## Bi3.9Nd0.1Ti3O12 (ceramic, sintered at 1050 C)
Lab-measured results
ferroelectric Curie temperature: 680 °C

## PbZr0.52Ti0.48O3 (ceramic)
Lab-measured results
ferroelectric Curie temperature: 390 °C

## Ba2NaNb5O15 (tungsten bronze)
Lab-measured results
ferroelectric Curie temperature: 580 °C

## Ba0.945Ca0.055Sn0.09Ti0.91O3 (ceramic, approximate)
Lab-measured results
ferroelectric Curie temperature: 60 °C

## LiTaO3
Lab-measured results
ferroelectric Curie temperature: 720 °C

## BaTiO3 (bulk)
Lab-measured results
ferroelectric Curie temperature: 130 °C

## Pb(Zr0.95Ti0.05)O3 (ceramic, with 1 wt% Sb2O5 added)
Lab-measured results
ferroelectric Curie temperature: 202 °C

## Pb5Ge2SiO11 (Czochralski-grown)
Lab-measured results
ferroelectric Curie temperature: 60 °C

## PbTiO3 (tetragonal perovskite, to cubic paraelectric phase)
Lab-measured results
ferroelectric Curie temperature: 500 °C

## Sr0.75Ba0.25Nb2O6
Lab-measured results
ferroelectric Curie temperature: 30 °C

## Pb0.95La0.05Zr0.65Ti0.35O3 (ceramic, PLZT 5/65/35, nominal composition)
Lab-measured results
ferroelectric Curie temperature: 250 °C

## Bi0.5Na0.5TiO3 (film, perovskite, permittivity maximum at 100 kHz)
Lab-measured results
ferroelectric Curie temperature: 362 °C

## SbNbO4 (Pna21, orthorhombic)
Lab-measured results
ferroelectric Curie temperature: 430 °C

## Ba0.54Sr0.46Nb2O6 (on cooling)
Lab-measured results
ferroelectric Curie temperature: 124 °C

## LiNbO3 (corundum)
Lab-measured results
ferroelectric Curie temperature: 1150 °C

## PbTi0.2Sn0.8O3 (perovskite, approximate value, solubility limit composition)
Lab-measured results
ferroelectric Curie temperature: 200 °C

## K0.44Na0.52Li0.04Nb0.86Ta0.1Sb0.04O3 (ceramic, grain-textured)
Lab-measured results
ferroelectric Curie temperature: 253 °C

## (K0.45Na0.55)0.96Li0.04NbO3
Lab-measured results
ferroelectric Curie temperature: 432 °C

## Ba1.3Sr3.7Nb10O30
Lab-measured results
ferroelectric Curie temperature: 75 °C

## PbTiO3 (tetragonal perovskite, to cubic paraelectric phase, on heating)
Lab-measured results
ferroelectric Curie temperature: 500 °C

## (Bi0.5Na0.5TiO3)0.865(BaTiO3)0.06(Bi0.5Li0.5TiO3)0.075
Lab-measured results
ferroelectric Curie temperature: 260 °C

## Ba2Sr3Nb10O30 (tungsten bronze type)
Lab-measured results
ferroelectric Curie temperature: 78 °C

## Eu2GeSe4
Lab-measured results
ferroelectric Curie temperature: 347 °C

## Ba0.3Sr0.7Zr0.18Ti0.82O3 (perovskite, approximate, from earlier work)
Lab-measured results
ferroelectric Curie temperature: -102 °C